Values from experiment

MnF3 (for Mn, 298 K) was studied experimentally, and its effective paramagnetic moment equals 5 μB. CoO (for Co) was studied experimentally, and its effective paramagnetic moment equals 5.1 μB. ZrZn2 (for Zr) was studied experimentally, and its effective paramagnetic moment equals 1.44 μB. Yb0.9Sc0.1CuAl (P-62m, Fe2P type, high-temperature Curie-Weiss fit, up to 1000 K, for Yb) was studied experimentally, and its effective paramagnetic moment equals 4.3 μB. Ce (metal, paramagnetic state, for Ce) was studied experimentally, and its effective paramagnetic moment equals 2.51 μB. MnF3 (for Mn, 293 K) was studied experimentally, and its effective paramagnetic moment equals 4.94 μB. As measured, SmOs4Sb12 (Im-3, filled skutterudite, for Sm) is found to have an effective paramagnetic moment of 0.63 μB. Ni3B2O6 (Pnnm, orthorhombic, for Ni) was studied experimentally, and its effective paramagnetic moment equals 3.07 μB. CrF2 (for Cr) was studied experimentally, and its effective paramagnetic moment equals 5.1 μB. UHg2 (for U) was studied experimentally, and its effective paramagnetic moment equals 3.2 μB. EuO (for Eu) was studied experimentally, and its effective paramagnetic moment equals 7.3 μB. As measured, EuTiO2.7H0.3 (perovskite, for Eu) is found to have an effective paramagnetic moment of 7.65 μB. Co0.0954Mg0.9046O (powder, rock-salt, high-surface-area powder outgassed at 800 C, temperature-independent term subtracted, for Co, 77 to 373 K) was studied experimentally, and its effective paramagnetic moment equals 5.39 μB. As measured, Cs2NpO2Cl4 (Cs2UO2Cl4 type, Curie-Weiss fit between 100 and 300 K, for Np) is found to have an effective paramagnetic moment of 2.32 μB. NpBe13 (Fm-3c, polycrystal, NaZn13 type, Curie-Weiss fit above 70 K, for Np, 70 to 300 K) was studied experimentally, and its effective paramagnetic moment equals 2.76 μB. TaF3 (ReO3 type, for Ta) was studied experimentally, and its effective paramagnetic moment equals 1.4 μB. As measured, MnCo2O4 (average over Mn and Co atoms) is found to have an effective paramagnetic moment of 3.91 μB. CrF2 (for Cr, 298 K) was studied experimentally, and its effective paramagnetic moment equals 4.3 μB. As measured, Cs2CoCl4 (for Co, 300 K) is found to have an effective paramagnetic moment of 4.71 μB. Co0.0094Mg0.9906O (powder, rock-salt, high-surface-area powder outgassed at 800 C, temperature-independent term subtracted, for Co, 77 to 373 K) was studied experimentally, and its effective paramagnetic moment equals 5.4 μB. As measured, ReF5 (from susceptibility at T, no Weiss correction, for Re, 105 K) is found to have an effective paramagnetic moment of 0.95 μB. As measured, TlMnCl3 (for Mn) is found to have an effective paramagnetic moment of 6.25 μB. As measured, DyNiSi3 (for Dy) is found to have an effective paramagnetic moment of 9.54 μB. As measured, Cr(CN)2(H2O)2 (from susceptibility at 293 K, for Cr, 293 K) is found to have an effective paramagnetic moment of 2.73 μB. Pt0.9975Mn0.0025 (dilute spin-glass alloy, above freezing temperature, for Mn) was studied experimentally, and its effective paramagnetic moment equals 6.2 μB. Ho (polycrystal, for Ho) was studied experimentally, and its effective paramagnetic moment equals 10.4 μB. MnTiO3 (powder, MnTiO3 II (corundum structure), printed per formula unit, one Mn each, for Mn) was studied experimentally, and its effective paramagnetic moment equals 5.95 μB. As measured, K2RuCl5 (temperature-dependent, Ru-Ru interaction in chloro-bridged dimer, for Ru, 80 K) is found to have an effective paramagnetic moment of 1.14 μB. As measured, GdMn12 (I4/mmm, ThMn12 type, from data above the Neel temperature; small Mn contribution included, for Gd) is found to have an effective paramagnetic moment of 7.92 μB. As measured, Gd3Ni (for Gd) is found to have an effective paramagnetic moment of 8.1 μB. As measured, MoCl4 (β, first of two preparations, for Mo) is found to have an effective paramagnetic moment of 2.31 μB. As measured, Ho (fit above 87 K, for Ho) is found to have an effective paramagnetic moment of 10.6 μB.